Measured properties

- Pb3O4: density (experimental) 9 g/cm³
- FeS2 (Pa-3, pyrite, specific gravity of natural mineral): density (experimental) 5 g/cm³